When MgO (cubic) is measured, the linear thermal expansion coefficient is 11.2 10⁻⁶/K.
When AlN (293 to 473 K) is measured, the linear thermal expansion coefficient is 4.2 10⁻⁶/K.
Researchers measured CsI (850 K) and found that its linear thermal expansion coefficient is 74.7 10⁻⁶/K.
Researchers measured Al2O3 (sapphire, along c, 1500 K) and found that its linear thermal expansion coefficient is 10.9 10⁻⁶/K.
Researchers measured Mn3Zn0.99N (polycrystal, M_NTE antiferromagnetic antiperovskite, 135 to 185 K) and found that its linear thermal expansion coefficient is 0.865 10⁻⁶/K.
Researchers measured VN (293 to 1373 K) and found that its linear thermal expansion coefficient is 9.2 10⁻⁶/K.
When Hg (solid, in the basal plane, 118 K) is measured, the linear thermal expansion coefficient is 35.4 10⁻⁶/K.
Researchers measured Np (orthorhombic, 298 K) and found that its linear thermal expansion coefficient is 27.5 10⁻⁶/K.
Researchers measured CaCO3 (Pnma, aragonite, along normal to plane of optic axes, 313 K) and found that its linear thermal expansion coefficient is 10.16 10⁻⁶/K.
Researchers measured ZrSiO4 (I41/amd, ceramic, zircon, not stated whether mean up to T, 773 K) and found that its linear thermal expansion coefficient is 3 10⁻⁶/K.
Researchers measured CaMg0.93Fe0.07SiO4 (olivine, mean over high-temperature range, along b) and found that its linear thermal expansion coefficient is 9.9 10⁻⁶/K.
When Ni (294 to 644 K) is measured, the linear thermal expansion coefficient is 14.8 10⁻⁶/K.
When Si3N4 (ceramic, hot-pressed, 1% MgO additive, Norton NC-132, 773 K) is measured, the linear thermal expansion coefficient is 2.5 10⁻⁶/K.
When ZnS (F-43m, zincblende, nominal 20-1000 C mean, from bond distances, 293 to 1273 K) is measured, the linear thermal expansion coefficient is 9 10⁻⁶/K.
Researchers measured TiB2 (hexagonal, in the basal plane, 298 to 1273 K) and found that its linear thermal expansion coefficient is 6.6 10⁻⁶/K.
Researchers measured Er (along c, 293 K) and found that its linear thermal expansion coefficient is 16.6 10⁻⁶/K.
When SiO2 (tridymite, well-ordered tridymite S, after H3PO4 treatment, mean over axes, 773 to 873 K) is measured, the linear thermal expansion coefficient is 62 10⁻⁶/K.
When SiC (reinforcement) is measured, the linear thermal expansion coefficient is 4 10⁻⁶/K.
When Al2O3 (ceramic, 99.8% Al2O3, 0.2% MgO, 96% dense, 293 to 873 K) is measured, the linear thermal expansion coefficient is 7.5 10⁻⁶/K.
Researchers measured RbCl (Fm-3m, NaCl structure, 300 K) and found that its linear thermal expansion coefficient is 39.8 10⁻⁶/K.
Researchers measured Zn (along c, 293 to 373 K) and found that its linear thermal expansion coefficient is 64 10⁻⁶/K.
Researchers measured Fe (573 to 673 K) and found that its linear thermal expansion coefficient is 15.2 10⁻⁶/K.
Researchers measured KI and found that its linear thermal expansion coefficient is 42.7 10⁻⁶/K.
When Rh (polycrystal, 273 to 773 K) is measured, the linear thermal expansion coefficient is 9.7 10⁻⁶/K.